Reported measurements

Researchers measured HgTe (1.4e+18 carriers per cm³, n-type, background value at plasma edge, in 22.4 kG field, 85 K) and found that its electronic permittivity is 12.8.

Researchers measured CaSO4(H2O)2 (gypsum, optical frequencies, along c) and found that its electronic permittivity is 2.34.

When C (optical dielectric constant) is measured, the electronic permittivity is 5.7.

When Pb0.50Sn0.50Te (Fm-3m, 4.5e+20 carriers per cm³, NaCl type, p-type, Drude fit, 77 K) is measured, the electronic permittivity is 35.3.